{"formula": "LiTaO3 (above the Curie temperature, paraelectric phase, along c)", "source": "experimental", "linear thermal expansion coefficient [10⁻⁶/K]": 5.7}
{"formula": "LiAlSiO4 (β-eucryptite, in the basal plane, 293 to 1273 K)", "source": "experimental", "linear thermal expansion coefficient [10⁻⁶/K]": 8.2}